Reported measurements

[experimental] LiCl(H2O): standard entropy = 103.76 J/(mol K)
[experimental] NaBH4 (cubic, 298 K): standard entropy = 101.5 J/(mol K)
[experimental] SiO2 (α, 298 K): standard entropy = 41.84 J/(mol K)
[experimental] Yb2O3 (cubic, 298.15 K): standard entropy = 132.7 J/(mol K)